[lab-measured] Ag2O2 (298 K): formation enthalpy = -26 kJ/mol
[lab-measured] KN3: formation enthalpy = -1.2 kJ/mol
[lab-measured] CdSb (orthorhombic, 298 K): formation enthalpy = -14 kJ/mol
[lab-measured] TiC (film, fcc, 298 K): formation enthalpy = -184 kJ/mol
[lab-measured] FeAl: formation enthalpy = -50 kJ/mol
[lab-measured] GaI3 (298 K): formation enthalpy = -239 kJ/mol
[lab-measured] AgF (298 K): formation enthalpy = -205 kJ/mol
[lab-measured] Al2O3 (hexagonal, 298 K): formation enthalpy = -1680 kJ/mol